Experimental results

[measured] La2C3: density = 6.079 g/cm³
[measured] Gd2Si2O7 (Pna21, orthorhombic, type E): density = 5.47 g/cm³
[measured] Mg3Al2Si3O12 (pyrope): density = 3.6 g/cm³
[measured] NaCl (halite, specific gravity of mineral): density = 2.2 g/cm³
[measured] Mg2SiO4 (Pnma, polycrystal, α (olivine), hot-pressed specimen, 298 K): density = 3.203 g/cm³
[measured] Lu3Al5O12 (Ia-3d, garnet, Pr-doped): density = 6.6 g/cm³
[measured] Cu2O (Pn-3m, cuprite, X-ray density from cell volume): density = 6.104 g/cm³
[measured] Ca3Al7(SiO4)3(PO4)4(OH)3(H2O)16.5 (perhamite, trigonal): density = 2.49 g/cm³